Experimental results

compound, source, microindentation hardness [kgf/mm²]
"Nb0.38Ta0.62C (carbide phase in cemented carbide, nominal composition)", experimental, 1660
"Fe (film, vapour-deposited, 20 um thick, 298 K)", experimental, 250
"RhBi2 (β, 10 g load, mean value)", experimental, 45
TiS (α), experimental, 580